Measured properties

Pb2Ru2O6.5 (ceramic, pyrochlore, electrical conductivity, solid-state synthesis, 298 K) by measurement -> resistivity 467.9 μΩ cm
W (3033 K) by measurement -> resistivity 100 μΩ cm